Laboratory data

[experimental] Ca3Fe2Si3O12 (Ia-3d, garnet, X site, shorter of two sets of four, for Ca-O): bond length = 2.365 Å
[experimental] Cu0.805Zn0.195 (Fm-3m, fcc, average over the disordered alloy): bond length = 2.589 Å
[experimental] HfSe3 (P21/m, ZrSe3 type, variant B, chalcogen-chalcogen pair, for Se-Se): bond length = 2.333 Å
[experimental] Au3LiNa2 (P63/mmc, ordered MgZn2 type, for Au-Au): bond length = 2.742 Å
[experimental] Cd (for Cd-Cd): bond length = 3 Å
[experimental] FeF2 (P42/mnm, rutile, four bonds to shared edges, for Fe-F): bond length = 2.122 Å
[experimental] Zn2Mo3O8 (within Mo3 cluster, for Mo-Mo): bond length = 2.524 Å
[experimental] BaPdS2 (Cmcm, BaNiO2 type, for Pd-S): bond length = 2.365 Å
[experimental] K2OsO2Cl4 (trans isomer, for Os-O): bond length = 1.75 Å
[experimental] Nb3I8 (β, within Nb3 triangle, for Nb-Nb): bond length = 3 Å
[experimental] CeNi3 (hP24, for Ce-Ce): bond length = 3.19 Å
[experimental] Sc3FeC4 (for Fe-C): bond length = 2.1074 Å
[experimental] Na2Tl (oC48, for Na-Tl): bond length = 3.13 Å
[experimental] Fe2Si2O6 (Pbca, orthoferrosilite, mean of 6, M2 site, for Fe-O): bond length = 2.223 Å
[experimental] Ca3Fe2Si3O12 (Ia-3d, andradite (garnet), for Si-O): bond length = 1.649 Å
[experimental] YBa2(Cu0.70Co0.30)3O7 (powder, tetragonal, short Co-O shell around Co dopant; oxygen content 7-delta, for Co-O): bond length = 1.87 Å
[experimental] CrF2 (equatorial, Jahn-Teller elongated octahedron, for Cr-F): bond length = 1.99 Å
[experimental] BaO (Fm-3m, rocksalt, for Ba-O): bond length = 2.762 Å
[experimental] Ca3Al2(SiO4)3 (Ia-3d, garnet, for Al-O): bond length = 1.93 Å
[experimental] Nb3Ge (amorphous, film, quasi-amorphous phase, for Nb-Ge): bond length = 2.66 Å
[experimental] Co(NH3)5(SCN)Cl2 (S-bonded thiocyanate isomer, for Co-S): bond length = 2.272 Å
[experimental] Mg2SiO4 (Pnma, olivine (α), average over polyhedra, for Si-O, 298 K): bond length = 1.636 Å
[experimental] Tl2MnF5(H2O) (bridging F, long bond, for Mn-F): bond length = 2.085 Å
[experimental] CdSe (P63mc, wurtzite, for Cd-Se): bond length = 2.63 Å